Values from experiment

By experiment, one obtains for InSb (acceptor, for Mn) a defect level above the valence band of 0.0095 eV.
By experiment, one obtains for ZnTe (deep acceptor, for Ag) a defect level above the valence band of 0.11 eV.
By experiment, one obtains for GaAs (F-43m, zincblende, acceptor, for Mg) a defect level above the valence band of 0.03 eV.
Measurements on Si (dominant recombination level, n-type, for Au) yield a defect level above the valence band of 0.56 eV.